Researchers measured Ag ((110) face) and found that its work function is 4.1 eV.